[experimental] Bi0.3Ca1.7MnO4 (I4/mmm, K2NiF4 type, approximate): Curie-Weiss temperature = -7 K
[experimental] HoN (Fm-3m, NaCl type): Curie-Weiss temperature = 12 K
[experimental] Cd0.2CoTi0.2Fe1.6O4 (Fd-3m, spinel): Curie-Weiss temperature = 687 K
[experimental] PuH3 (hexagonal): Curie-Weiss temperature = 98 K
[experimental] YFe5Al7 (I4/mmm, ThMn12 type): Curie-Weiss temperature = 230 K
[experimental] FeIn2S4 (Fd-3m, spinel): Curie-Weiss temperature = -122 K
[experimental] HoCu2Ge2: Curie-Weiss temperature = -6 K
[experimental] GdRhPb (P-62m, ZrNiAl type, Curie-Weiss fit above 50 K, 0.1 T, along c): Curie-Weiss temperature = 9 K
[experimental] GdAl2: Curie-Weiss temperature = 168 K
[experimental] VI2 (black): Curie-Weiss temperature = -140 K
[experimental] Li2IrO3 (C2/m, α): Curie-Weiss temperature = -33 K
[experimental] CaFe4Sb12 (Im-3, filled skutterudite): Curie-Weiss temperature = 3 K